Laboratory data

By experiment, one obtains for AlB2 (P6/mmm, AlB2 type, hP3, for Al-Al) a bond length of 3.01 Å.
Measurements on NaAl3(OH)6(CrO4)2 (average, for Cr-O) yield a bond length of 1.69 Å.
By experiment, one obtains for KReF6 (for Re-F) a bond length of 1.863 Å.
By experiment, one obtains for ZnF2(Pb5(CrO4)3SiO4)2 (P-1, hemihedrite, Cr(2)-O(7), for Cr-O) a bond length of 1.68 Å.
By experiment, one obtains for AlSb (tetrahedral structure, zinc blende or wurtzite, for Al-Sb) a bond length of 2.657 Å.
Measurements on PtP2 (Pa-3, pyrite type, for Pt-P, 298 K) yield a bond length of 2.391 Å.
Measurements on Ni (Fm-3m, fcc, for Ni-Ni, 298 K) yield a bond length of 2.492 Å.
By experiment, one obtains for CdPd(CN)6 (for C-N) a bond length of 1.14 Å.
Measurements on I2O5 (P21/c, for I-O) yield a bond length of 1.76 Å.
Measurements on TiC (for Ti-C) yield a bond length of 2.15 Å.
Measurements on Ti (β, for Ti-Ti) yield a bond length of 2.86 Å.
By experiment, one obtains for SrSn2.05Pb0.95 (P63/mmc, PuAl3 type, shortest Sr-Sn, for Sr-Sn) a bond length of 3.478 Å.
By experiment, one obtains for CaWO4 (I41/a, scheelite, mean distance in tetrahedron, for W-O) a bond length of 1.786 Å.
Measurements on LaFeO3 (perovskite, Fe-O2, longer, for Fe-O) yield a bond length of 2.007 Å.
By experiment, one obtains for K3Co(CN)6 (for C-N) a bond length of 1.14 Å.
By experiment, one obtains for NiSbS (P213, ullmannite, cobaltite type, for Ni-S) a bond length of 2.34 Å.
By experiment, one obtains for Zn2SiO4 (R-3, willemite, mean of M2 tetrahedron, for Zn-O) a bond length of 1.976 Å.
Measurements on AgSbS2 (mean of three short Sb-S bonds; three longer at 3.26 A, for Sb-S) yield a bond length of 2.53 Å.
By experiment, one obtains for Be(NH3)0.77C6.1 (stage-3 graphite intercalation compound, in-plane C-C distance, for C-C) a bond length of 1.4271 Å.
Measurements on PdF2 (cubic, distorted fluorite type, for Pd-F) yield a bond length of 2.178 Å.
By experiment, one obtains for PaOBr3 (C2, to O(3), bridging oxygen, shortest Pa-O, for Pa-O) a bond length of 2.06 Å.
By experiment, one obtains for K2Cr2O7 (terminal O, for Cr-O) a bond length of 1.63 Å.
Measurements on Zr6CoAl2 (P-62m, powder, β1-K2UF6 type, for Co-Zr) yield a bond length of 2.56 Å.
By experiment, one obtains for Mo6Br12(H2O)2 (Br capping cluster faces, for Mo-Br) a bond length of 2.61 Å.